Reported measurements

In the laboratory, HgS (black (metacinnabar)) shows a density of 7.7 g/cm³.
In the laboratory, Gd1.32Pb1.68Ge1.67Se7 (hexagonal, calculated from X-ray cell) shows a density of 6.5 g/cm³.
According to lab measurements, S (octahedral (orthorhombic), 273 K) has a density of 2.1 g/cm³.
According to lab measurements, LiAlSi4O10 (petalite, monoclinic, 293 K) has a density of 2.4 g/cm³.
According to lab measurements, NaI(H2O)2 (given as specific gravity) has a density of 2.4 g/cm³.
According to lab measurements, BrF5 (solid) has a density of 3.1 g/cm³.
According to lab measurements, CaAl2Si2O8 (P-1, anorthite, from cell volume) has a density of 2.8 g/cm³.
In the laboratory, CsGaGeS4 (monoclinic, calculated from X-ray cell) shows a density of 3.3 g/cm³.
In the laboratory, Eu2Si2O7 (type A (tetragonal), 293 K) shows a density of 5.7 g/cm³.
In the laboratory, Na2UF6 (Immm, γ, orthorhombic) shows a density of 5.1 g/cm³.
In the laboratory, Mn5(SiO4)2(OH)2 (P21/c, alleghanyite, X-ray density) shows a density of 4 g/cm³.
According to lab measurements, Fe3C has a density of 7.7 g/cm³.
According to lab measurements, LiAlSi2O6 (β-spodumene, specific gravity) has a density of 2.4 g/cm³.
According to lab measurements, TlSbS2 (weissbergite) has a density of 6.1 g/cm³.
According to lab measurements, PbBi4S7 (orthorhombic) has a density of 7 g/cm³.
According to lab measurements, Mg2SiO4 (forsterite, specific gravity of mineral) has a density of 3.2 g/cm³.
According to lab measurements, Fe2O3 has a density of 5.2 g/cm³.
According to lab measurements, Ag2MnSnS4 (agmantinite, orthorhombic, natural mineral, from X-ray cell) has a density of 4.6 g/cm³.
According to lab measurements, Mg(BO2)2(H2O)3 (P42/m, pinnoite) has a density of 2.3 g/cm³.
In the laboratory, RbAl(SO4)2(H2O)12 shows a density of 1.9 g/cm³.
In the laboratory, UO3 (γ) shows a density of 8 g/cm³.
In the laboratory, Ca(Fe0.5Ta0.5)O3 (perovskite-type) shows a density of 5.8 g/cm³.
According to lab measurements, Al2O3 (commercial alumina fibre, typical value) has a density of 3.9 g/cm³.
In the laboratory, Am (P63/mmc, α, double hcp, 298 K) shows a density of 14 g/cm³.